Ni2FeS4 (Fd-3m, D7_2) | experimental | unit cell a = 9.45 Å
Ag2S (argentite (Ag2S II, cubic), 462 K) | experimental | unit cell a = 4.87 Å
Sr0.84Nd0.16CuO2 (film, tetragonal infinite layer, epitaxial on (100) SrTiO3, along c) | experimental | unit cell c = 3.31 Å
La3Cu4P4O2 | experimental | unit cell a = 4.03 Å, c = 26.77 Å
Ca4(CO3)Si6Al6O24 (I4/m, meionite) | experimental | unit cell a = 12.23 Å
NaCu4As2 (R-3m, CaCu4P2 type) | experimental | unit cell a = 4.1 Å, c = 23.89 Å
CrAl7 (orthorhombic) | experimental | unit cell b = 34.58 Å, c = 12.49 Å
La2Rh3Ge5 (U2Co3Si5 type) | experimental | unit cell a = 10.13 Å, b = 12.16 Å, c = 6.03 Å
YCl3(H2O)6 (monoclinic) | experimental | unit cell a = 9.6 Å, b = 6.5 Å, c = 7.86 Å
Ca3GaAs3 (orthorhombic) | experimental | unit cell a = 12.17 Å, b = 4.2 Å, c = 13.41 Å
Al10Fe3Ni (hexagonal) | experimental | unit cell c = 7.7 Å
LaMnO3 (R-3c, perovskite, R-3c) | experimental | unit cell a = 5.53 Å, c = 13.34 Å